Measured properties

Researchers measured FeSiO3 (ferrosilite, 298 K) and found that its heat capacity is 90.63 J/(mol K).

When Be2C (298 K) is measured, the heat capacity is 49 J/(mol K).

Researchers measured As and found that its heat capacity is 25.52 J/(mol K).

Researchers measured Sn (white, β) and found that its heat capacity is 26.1 J/(mol K).

When Fe3O4 (Fd-3m, magnetite, 298 K) is measured, the heat capacity is 149.6 J/(mol K).

When Mg (293 K) is measured, the heat capacity is 24.55 J/(mol K).

When VBr3 (298 K) is measured, the heat capacity is 101.65 J/(mol K).

Researchers measured Os (298.15 K) and found that its heat capacity is 24.707 J/(mol K).

Researchers measured Ca3N2 (298 K) and found that its heat capacity is 114 J/(mol K).

When Cd (300 K) is measured, the heat capacity is 24.3 J/(mol K).

Researchers measured BaSO4 (298 K) and found that its heat capacity is 101 J/(mol K).

When W (average specific heat of solid) is measured, the heat capacity is 23.9 J/(mol K).

Researchers measured Al2O3 (R-3c, sapphire, 298.15 K) and found that its heat capacity is 78.7 J/(mol K).

Researchers measured MgO (298 K) and found that its heat capacity is 37.11 J/(mol K).

Researchers measured MnSiO3 (α, 298 K) and found that its heat capacity is 86.4 J/(mol K).

When Au (at STP) is measured, the heat capacity is 25.6 J/(mol K).

Researchers measured Zn (listed as c_v, 293 K) and found that its heat capacity is 25.2 J/(mol K).

When NpO2 (298 K) is measured, the heat capacity is 63.9 J/(mol K).

When Na2CO3 (monoclinic, 298 K) is measured, the heat capacity is 112.3 J/(mol K).

When MnMoO4 (C2/m, 298 K) is measured, the heat capacity is 124.1 J/(mol K).

Researchers measured KCN (298 K) and found that its heat capacity is 66.35 J/(mol K).

Researchers measured VC (298.16 K) and found that its heat capacity is 33.34 J/(mol K).

When GaP (298 K) is measured, the heat capacity is 43.8 J/(mol K).

When C (Fd-3m, diamond, natural diamond, 296 K) is measured, the heat capacity is 6.13 J/(mol K).

When MgCl2 is measured, the heat capacity is 75.6 J/(mol K).

When RbCrCl3 (298 K) is measured, the heat capacity is 131.1 J/(mol K).

When Fe2O3 (298.15 K) is measured, the heat capacity is 103.75 J/(mol K).

When SiO2 (quartz, mean over range, 273 to 373 K) is measured, the heat capacity is 48 J/(mol K).

Researchers measured BN (ceramic, hot-pressed) and found that its heat capacity is 19.4 J/(mol K).

Researchers measured Ta and found that its heat capacity is 25.21 J/(mol K).

When Ag (Fm-3m, fcc, 293 K) is measured, the heat capacity is 25.2 J/(mol K).

Researchers measured Ni (labelled as constant-volume specific heat, 300 K) and found that its heat capacity is 26.1 J/(mol K).